Experiments find that EuBaSrCu3O6.9 (tetragonal, oxygen content approximate) has a unit cell of c = 11.579 Å.

Experiments find that Li0.962Ni0.893Co0.099Al0.046O2 (R-3m, α-NaFeO2 type) has a unit cell of a = 2.872 Å, c = 14.186 Å.

Experiments find that PmF3 (P-3c1, hexagonal LaF3 type) has a unit cell of a = 6.97 Å, c = 7.19 Å.

Experiment gives Tl4SiSe4 a unit cell of a = 11.664 Å, b = 7.277 Å, c = 24.903 Å.

Experiments find that CaSO4(H2O)2 (gypsum, I2/a cell) has a unit cell of a = 5.677 Å.

Experiment gives Nb3Ge (Pm-3n, film, A15) a unit cell of a = 5.139 Å.

Experiments find that La0.8Sr0.2Co0.85Al0.15O3 (R-3c, polycrystal, rhombohedral perovskite, 298 K) has a unit cell of a = 5.421 Å.

Experiments find that TbCl3(H2O)6 (monoclinic) has a unit cell of a = 7.924 Å, b = 6.523 Å, c = 9.648 Å.

Experiment gives Ce3S4 a unit cell of a = 8.623 Å.

Experiments find that Pb14Sb30S54O5 (scainiite) has a unit cell of a = 52 Å, b = 8.15 Å, c = 24.31 Å.

Experiments find that Ge4S6Br4 (triclinic) has a unit cell of b = 9.934 Å.

Experiments find that Ba2SnS3F2 (powder, orthorhombic) has a unit cell of a = 6.204 Å, b = 19.295 Å, c = 6.324 Å.

Experiment gives MgSm6Ge2S14 (hexagonal) a unit cell of a = 9.95 Å, c = 5.787 Å.

Experiments find that Cs2LiYbBr6 (P63/mmc, 6L) has a unit cell of a = 7.77 Å, c = 19.241 Å.

Experiment gives Gd (P63/mmc, hcp, 293 K) a unit cell of a = 3.634 Å, c = 5.784 Å.

Experiments find that Mg2GeS4 (orthorhombic) has a unit cell of c = 6.005 Å.

Experiments find that Se (A8) has a unit cell of a = 4.35 Å, c = 4.96 Å.

Experiment gives Tb3Co11B4 (P6/mmm, Ce3Co11B4 type, 298 K) a unit cell of a = 5.062 Å.

Experiments find that SnSSe (hexagonal, first of two samples) has a unit cell of a = 3.708 Å.

Experiment gives Sc6Co16Si7 (Fm-3m, Mg6Cu16Si7 type) a unit cell of a = 11.438 Å.

Experiment gives LiAlO2 (β (high-pressure form, monoclinic)) a unit cell of a = 8.147 Å, b = 7.941 Å, c = 6.303 Å.

Experiment gives MgAl2O4 (Fd-3m, powder, spinel, quenched from 1673 K, 294 K) a unit cell of a = 8.084 Å.

Experiment gives MgLa2GeO6 (Pm-3m, perovskite) a unit cell of a = 3.9 Å.

Experiment gives LaMn0.2Cr0.8O3 (GdFeO3 type, perovskite-type subcell, not the full orthorhombic cell) a unit cell of a = 3.888 Å.

Experiment gives TiSi (yeite, FeB type, natural micrometre-sized inclusion) a unit cell of a = 6.55 Å, b = 3.64 Å, c = 4.99 Å.

Experiment gives GdCoB4 (298 K) a unit cell of b = 11.472 Å.

Experiments find that V3B2 (tetragonal) has a unit cell of a = 5.746 Å, c = 3.032 Å.

Experiment gives WO3 (monoclinic) a unit cell of a = 7.301 Å.

Experiment gives Sc (P63/mmc, hcp, along c) a unit cell of c = 5.268 Å.

Experiment gives NH4PaF6 (orthorhombic) a unit cell of a = 5.84 Å, b = 11.9 Å, c = 8.03 Å.

Experiment gives K16Al29Si25P10O128(H2O)55 (zeolite P-W) a unit cell of a = 20.17 Å, c = 10.03 Å.

Experiment gives TiAl (P4/mmm, L10) a unit cell of a = 3.997 Å, c = 4.081 Å.